Experimental results

As measured, Zr (α, chemical diffusion, 40-200 ppm H, for H, 548 to 973 K) is found to have a diffusion prefactor D0 of 0.007 cm²/s.